Measured properties

According to lab measurements, Sr(Ca0.5Os0.5)O3 ((NH4)3FeF6 type) has a unit cell of a = 8.21 Å.

In the laboratory, CrSi2 shows a unit cell of a = 4.424 Å, c = 6.347 Å.